{"formula": "Pb (film, evaporated layer 0.6-1.6 um thick)", "source": "lab-measured", "superconducting temperature [K]": 7.3}
{"formula": "La1.85Sr0.15CuO4 (polycrystal, approximate, midpoint)", "source": "lab-measured", "superconducting temperature [K]": 32}
{"formula": "YbBa2Cu4O8 (Cmmm, 124, maximum Tc)", "source": "lab-measured", "superconducting temperature [K]": 80}
{"formula": "La1.84Ba0.16CuO4 (x approximately 0.08 in (La1-xBax)2CuO4)", "source": "lab-measured", "superconducting temperature [K]": 30}
{"formula": "Zr", "source": "lab-measured", "superconducting temperature [K]": 0.6}
{"formula": "YBaSrCu3O7 (maximum value)", "source": "lab-measured", "superconducting temperature [K]": 84}
{"formula": "V3Si0.87Ga0.13 (Pm-3n, Cr3Si type)", "source": "lab-measured", "superconducting temperature [K]": 13.3}
{"formula": "Tl2Ba2Ca0.9Y0.1Cu1.96Co0.04O8 (ceramic, Tl-2212, nominal cations)", "source": "lab-measured", "superconducting temperature [K]": 96}
{"formula": "La1.83Sr0.17CuO4", "source": "lab-measured", "superconducting temperature [K]": 37}
{"formula": "K2RbC60", "source": "lab-measured", "superconducting temperature [K]": 21.8}
{"formula": "HgBa2CaCu2O6 (tetragonal 1212)", "source": "lab-measured", "superconducting temperature [K]": 122}
{"formula": "ErBa2Cu3O7 (oxygen content approximate)", "source": "lab-measured", "superconducting temperature [K]": 92.5}
{"formula": "YBa2Cu3O6.7 (orthorhombic 123, approximate, plateau for oxygen content 6.6-6.8)", "source": "lab-measured", "superconducting temperature [K]": 55}
{"formula": "MgB2 (polycrystal, onset, undoped sintered sample)", "source": "lab-measured", "superconducting temperature [K]": 38}
{"formula": "YbMo6S8", "source": "lab-measured", "superconducting temperature [K]": 9.1}
{"formula": "LaPd2Sb2 (P4/nmm, CaBe2Ge2 type)", "source": "lab-measured", "superconducting temperature [K]": 1.4}